Laboratory data

Experiments find that CuInSe2 (film, two-stage selenized, Cu:In:Se = 24.8:24.9:50.3, 78 K) has an optical gap of 1.04 eV.
Experiment gives Cu3BiS3 (film, direct allowed, annealed at 573 K, optical absorption Tauc plot) an optical gap of 1.72 eV.
Experiments find that Te (absorption edge, E perpendicular to c, optical transmission, in the basal plane) has an optical gap of 0.32 eV.
Experiments find that Cu2ZnSn(S0.16Se0.84)4 (film, Cu-poor solar cell absorber, S content from Vegard's law, quantum efficiency onset) has an optical gap of 1.15 eV.